Measured properties

According to lab measurements, V0.985Zr0.015 (polycrystal, for V, 1578 to 1888 K) has an activation energy of diffusion of 376.7 kJ/mol.
According to lab measurements, SmPO4 (P21/c, monazite, 3He, synthetic, for He) has an activation energy of diffusion of 198 kJ/mol.
In the laboratory, Cu0.56Zn0.44 (β brass, for Zn, 913 to 1143 K) shows an activation energy of diffusion of 97.7 kJ/mol.
In the laboratory, U (γ, chemical diffusion, for Si, 1123 to 1323 K) shows an activation energy of diffusion of 188.6 kJ/mol.
In the laboratory, Ge (self-diffusion, below 1200 K, for Ge) shows an activation energy of diffusion of 308 kJ/mol.
In the laboratory, Tl (alpha, for Tl, along c, 420 to 500 K) shows an activation energy of diffusion of 95.8 kJ/mol.
According to lab measurements, Nb (above 273 K, H/Nb = 0.07, for H) has an activation energy of diffusion of 10.23 kJ/mol.
In the laboratory, Al (for Zr, 804 to 922 K) shows an activation energy of diffusion of 289.3 kJ/mol.